Measured properties

As measured, RbBr (low-temperature limit, calorimetric) is found to have a Debye temperature of 131 K.
I8Sn19.3Cu1.7Zn3P19.9 (type-I clathrate, from thermal expansion) was studied experimentally, and its Debye temperature equals 280 K.